Measurements on Be (923 K) yield a linear thermal expansion coefficient of 21 10⁻⁶/K.
By experiment, one obtains for Sr(NO3)2 (Pa-3, cubic, 303 to 348 K) a linear thermal expansion coefficient of 32.2 10⁻⁶/K.
Measurements on BaB6 (Pm-3m, CaB6 type, mean coefficient) yield a linear thermal expansion coefficient of 6.8 10⁻⁶/K.
Measurements on CaCO3 (aragonite, second principal axis) yield a linear thermal expansion coefficient of 17.2 10⁻⁶/K.
Measurements on HgS (cinnabar, in the basal plane, 298 K) yield a linear thermal expansion coefficient of 17.8 10⁻⁶/K.
By experiment, one obtains for Al2O3 (corundum, 293 to 1273 K) a linear thermal expansion coefficient of 8.6 10⁻⁶/K.
Measurements on Cu26Nb2Ge6S32 (colusite, 573 K) yield a linear thermal expansion coefficient of 16.9 10⁻⁶/K.
Measurements on Al (293 to 573 K) yield a linear thermal expansion coefficient of 26.7 10⁻⁶/K.
Measurements on ZnS (polycrystal, CVD standard grade, mixed cubic and hexagonal) yield a linear thermal expansion coefficient of 6.6 10⁻⁶/K.
By experiment, one obtains for SiO2 (amorphous, fused silica, 600 K) a linear thermal expansion coefficient of 0.59 10⁻⁶/K.
By experiment, one obtains for Au (polycrystal, interconnect wire) a linear thermal expansion coefficient of 14.2 10⁻⁶/K.
Measurements on Si3N4 (ceramic, β, hot-pressed, near-zero porosity) yield a linear thermal expansion coefficient of 3.28 10⁻⁶/K.